Reported measurements

composition, source, Poisson's ratio
"SiC (ceramic, hot-pressed, 2% Al2O3 additive, Ceradyne 146A, 298 K)", lab-measured, 0.16